| compound | resistivity [μΩ cm], lab-measured |
|---|---|
| Ti2GeC (film, epitaxial film, RRR 8.6, in the basal plane, 298 K) | 27 |
| CrSi | 129 |
| Ru (polycrystal, cph, ideal resistivity, residual subtracted, 295 K) | 7.37 |
| Cu0.756Au0.244 (alloy, composition converted from wt%, 300 K) | 11.25 |
| WSi2 (film, silicide film formed at 950 C) | 70 |
| Cu0.7Zn0.3 (polycrystal, annealed, nominal composition, 293 K) | 6.16 |
| PtCo (equiatomic permanent-magnet alloy) | 28 |
| Zn (293 K) | 6 |
| Ti (conductivity, rounded to one figure) | 50 |
| Ag0.7Pd0.3 (293 K) | 14.7 |
| U (ideal, residual resistivity subtracted, 80 K) | 7.4 |
| La1.85Sr0.15CuO4 (50 K) | 850 |
| IrO2 (P42/mnm, rutile, 300 K) | 49 |
| HfB2 (P6/mmm, AlB2 type) | 10 |
| Mg (along c, 293 K) | 3.8 |
| Rh (293 K) | 4.7 |